## CaF2 (Fm-3m, fluorite, 300 K)
Lab-measured results
Knoop hardness: 158 kgf/mm²